{"formula": "NaHIO3(OH)3(H2O) (at 1060 nm, in the basal plane, 298 K)", "source": "measured", "refractive index": 1.6}
{"formula": "CuCl (F-43m, at 769.9 nm, zincblende, 300 K)", "source": "measured", "refractive index": 1.9}
{"formula": "MnO(OH) (at 671 nm, manganite, middle principal value)", "source": "measured", "refractive index": 2.2}
{"formula": "GaP (extrapolated to infinite wavelength)", "source": "measured", "refractive index": 3}
{"formula": "MgSO4(H2O)7 (at 656.3 nm, epsomite, greatest principal value)", "source": "measured", "refractive index": 1.5}
{"formula": "Al2O3 (at 643 nm, sapphire)", "source": "measured", "refractive index": 1.8}
{"formula": "CaCO3 (R-3c, calcite, in the basal plane)", "source": "measured", "refractive index": 1.7}
{"formula": "AlAs (300 K)", "source": "measured", "refractive index": 3}
{"formula": "NaMnPO4 (Pnma, at 589 nm, natrophilite, olivine type, natural mineral, middle principal value)", "source": "measured", "refractive index": 1.7}
{"formula": "Mn7(AsO4)2(OH)8 (P21/c, at 486 nm, allactite, greatest principal value)", "source": "measured", "refractive index": 1.8}
{"formula": "CuBr (at 589 nm, cubic)", "source": "measured", "refractive index": 2.1}
{"formula": "Mg7Si8O22(OH)2 (at 589 nm, anthophyllite, middle principal value)", "source": "measured", "refractive index": 1.6}
{"formula": "TiO2 (P42/mnm, at 1014 nm, rutile, along c, 293 K)", "source": "measured", "refractive index": 2.7}
{"formula": "CaMnSiO4 (Pnma, at 589 nm, glaucochroite, olivine type, synthetic, least principal value)", "source": "measured", "refractive index": 1.7}
{"formula": "CaMoO4 (I41/a, at 533 nm, powellite, artificial, in the basal plane)", "source": "measured", "refractive index": 2}
{"formula": "NaAlSi2O6(H2O) (at 589 nm, analcite, natural, near-ideal composition)", "source": "measured", "refractive index": 1.5}
{"formula": "BaAl2Si3O10(H2O)4 (at 589 nm, edingtonite, orthorhombic, natural mineral, Staré Ransko, minor Na, K, Mg, least principal value)", "source": "measured", "refractive index": 1.5}
{"formula": "Pb4Cu4Cl8(OH)8(H2O) (at 589 nm, cumengite, in the basal plane)", "source": "measured", "refractive index": 2}
{"formula": "CsV(SO4)2(H2O)12 (cubic alum, red light)", "source": "measured", "refractive index": 1.5}
{"formula": "PbCu(AsO4)(OH) (at 589 nm, duftite, middle principal value)", "source": "measured", "refractive index": 2.1}
{"formula": "Sc2Si2O7 (at 589 nm, middle principal value)", "source": "measured", "refractive index": 1.8}
{"formula": "LiNbO3 (congruent, at laser wavelength, along c, 298 K)", "source": "measured", "refractive index": 2.2}
{"formula": "CaZn2(PO4)2(H2O)2 (at 589 nm, parascholzite, middle principal value)", "source": "measured", "refractive index": 1.6}
{"formula": "Al2SiO4F2 (at 589 nm, topaz, natural crystal, about 4% of F replaced by OH, middle principal value, 298 K)", "source": "measured", "refractive index": 1.6}
{"formula": "Na3VO4(H2O)10 (at 589 nm)", "source": "measured", "refractive index": 1.5}
{"formula": "SnSe (at 589 nm)", "source": "measured", "refractive index": 3.8}
{"formula": "KCaAl3Si3O12(H2O)5 (at 589 nm, willhendersonite, natural, from Terni, greatest principal value)", "source": "measured", "refractive index": 1.5}
{"formula": "NaCaB5O7(OH)4(H2O)3 (P21/c, at 589 nm, probertite, least principal value)", "source": "measured", "refractive index": 1.5}
{"formula": "ThO2 (Fm-3m, fluorite)", "source": "measured", "refractive index": 2.1}
{"formula": "Ca4Si2O7F2 (at 589 nm, least principal value)", "source": "measured", "refractive index": 1.6}
{"formula": "Be3Al2Si6O18 (P6/mcc, at 589 nm, beryl, natural pale green beryl, minor Fe, Mg, Na and water, in the basal plane)", "source": "measured", "refractive index": 1.6}
{"formula": "Cu2O (cuprite, red light)", "source": "measured", "refractive index": 2.8}